The conduction band of ZrO2 lies 5.8 eV above its valence band.

For Np, the band gap is zero.